According to lab measurements, MnSi (P213, film, B20, textured film on Si(111), flash-lamp annealed) has a Curie temperature of 41 K.
According to lab measurements, Fe14Gd2B has a Curie temperature of 665 K.
According to lab measurements, Ni89.5Co1.0Si9.2 (polycrystal) has a Curie temperature of 367 K.
In the laboratory, PtMnSb (F-43m, C1b) shows a Curie temperature of 582 K.
According to lab measurements, CrMn2B4 has a Curie temperature of 440 K.
According to lab measurements, La0.9Sr0.1MnO3 has a Curie temperature of 150 K.
According to lab measurements, Dy0.5Ho0.5Al2 (listed as T_C or temperature of peak magnetocaloric effect) has a Curie temperature of 46 K.
According to lab measurements, EuFe2P2 has a Curie temperature of 27 K.
In the laboratory, La0.75Ca0.25MnO3 (perovskite) shows a Curie temperature of 240 K.
According to lab measurements, FeRhMo0.0833 has a Curie temperature of 771 K.
According to lab measurements, Cr2Te3 (CVD-grown flake 40.3 nm thick) has a Curie temperature of 160 K.
According to lab measurements, Fe3P0.20B0.80 has a Curie temperature of 806 K.
According to lab measurements, Ni2MnGa (Fm-3m, L2_1) has a Curie temperature of 374 K.
In the laboratory, Co0.56Ga0.44 (quenched sample) shows a Curie temperature of 56 K.
In the laboratory, Mn2Mo(CN)7(H2O)9.7 (P21/c, β) shows a Curie temperature of 51 K.
In the laboratory, Gd0.9Th0.1 shows a Curie temperature of 244 K.
In the laboratory, GdPd (Cmcm, CrB type) shows a Curie temperature of 38 K.
In the laboratory, Ni0.5Li0.5Fe2O3.5F0.5 shows a Curie temperature of 863 K.
In the laboratory, CoFe2O4 (Fd-3m, spinel) shows a Curie temperature of 788 K.
In the laboratory, Gd0.4Dy0.6Ni2 shows a Curie temperature of 52.5 K.
According to lab measurements, La0.825Sr0.175MnO3 has a Curie temperature of 283 K.
According to lab measurements, Co0.53Ga0.47 (quenched sample) has a Curie temperature of 12 K.
In the laboratory, NiMnSb (semi-Heusler) shows a Curie temperature of 730 K.
According to lab measurements, La0.55Ca0.45MnO3 (perovskite) has a Curie temperature of 230 K.
According to lab measurements, Ga0.948Mn0.052As (film, 150 nm thick film) has a Curie temperature of 45 K.
In the laboratory, Co (fcc) shows a Curie temperature of 1395 K.
In the laboratory, Fe0.1Pd0.9 shows a Curie temperature of 237 K.
According to lab measurements, SmRh2 has a Curie temperature of 22 K.
According to lab measurements, Zr0.8Ti0.2Zn2 has a Curie temperature of 49 K.
In the laboratory, Co2MnSn shows a Curie temperature of 811 K.
According to lab measurements, Tl2Mn2O7 (Fd-3m, pyrochlore) has a Curie temperature of 123 K.
In the laboratory, GdPt2 (approximate) shows a Curie temperature of 50 K.